Reported measurements

Experiments find that PbMn0.02Nb0.04Zr0.423Ti0.517O3 (film, tetragonal perovskite, described as remanent, c-axis single-crystal film on MgO, along c) has a spontaneous polarisation of 60 μC/cm².